formula	resistivity (experimental) [μΩ cm]
Cu0.48Ni0.52 (50 mass% Ni solid solution, 298 K)	47
W (intrinsic, at ice point, 273.15 K)	4.84